As measured, Si3N4 (ceramic, hot-pressed with 1% MgO, typical value, 1273 K) is found to have a thermal conductivity of 14.5 W/(m K). CaF2 (fluorite, average of literature measurements, mostly 20-35 C, 298 K) was studied experimentally, and its thermal conductivity equals 9.4 W/(m K). NaBr (298 K) was studied experimentally, and its thermal conductivity equals 2.5 W/(m K). Tl (pure, 83 K) was studied experimentally, and its thermal conductivity equals 62.8 W/(m K). As measured, GaAs (bulk, approximate value) is found to have a thermal conductivity of 46 W/(m K). As measured, C (graphite, pyrolytic, along c, 1200 K) is found to have a thermal conductivity of 1.34 W/(m K). Cu (293 K) was studied experimentally, and its thermal conductivity equals 372 W/(m K). TiB2 (ceramic, hot-pressed at 1700 °C, no additive, 473 K) was studied experimentally, and its thermal conductivity equals 68.7 W/(m K).